When MgNH4PO4(H2O)6 (Pmn21, struvite, P-O(3), two bonds, for P-O) is measured, the bond length is 1.536 Å.

When BeO (P63mc, wurtzite, bonds not parallel to c, for Be-O) is measured, the bond length is 1.647 Å.